Measured properties

CsCl (2s1/2, for Cl) | measured | core-level binding energy 269 eV
Th (4f7/2, for Th) | measured | core-level binding energy 333.2 eV
LaOCl (3d5/2, for La) | measured | core-level binding energy 837.4 eV
NdBa0.5Sr0.5Co1.9Cu0.1O5.37 (P4/mmm, tetragonal double perovskite, O 1s, lattice oxygen, for O) | measured | core-level binding energy 528.3 eV